Values from experiment

In the laboratory, ZnS (sphalerite, isotropic polycrystal average) shows a longitudinal speed of sound of 5.38 km/s. According to lab measurements, W (Im-3m, polycrystal, bcc, powder-sintered, density 18.780 g/cm3) has a longitudinal speed of sound of 5.157 km/s. According to lab measurements, Ru (along c, 293 K) has a longitudinal speed of sound of 7.28 km/s. In the laboratory, MnO (Fm-3m, rock salt, Hill average from single-crystal constants, 280 K) shows a longitudinal speed of sound of 6.739 km/s. In the laboratory, BP (F-43m, zincblende, along [111]) shows a longitudinal speed of sound of 11 km/s. According to lab measurements, Mg1.7Fe0.22SiH0.16O4 (Fd-3m, hydrous ringwoodite (γ), isotropic aggregate average) has a longitudinal speed of sound of 9.26 km/s. According to lab measurements, CaF2 (fluorite, isotropic polycrystalline average) has a longitudinal speed of sound of 6.68 km/s. In the laboratory, Al2SiO4F2 (topaz, along theta=90 deg, phi=56.25 deg) shows a longitudinal speed of sound of 10.1 km/s. According to lab measurements, Al2O3 (R-3c, α-Al2O3, Hill average of single-crystal constants, 298 K) has a longitudinal speed of sound of 10.882 km/s. In the laboratory, Mg0.75Fe0.36Al1.90O4 (Fd-3m, polycrystal, spinel, Hill average from single-crystal data) shows a longitudinal speed of sound of 9.25 km/s. In the laboratory, NaCl (along [110]) shows a longitudinal speed of sound of 4.46 km/s. In the laboratory, TeO2 (paratellurite, along [001]) shows a longitudinal speed of sound of 4.2 km/s.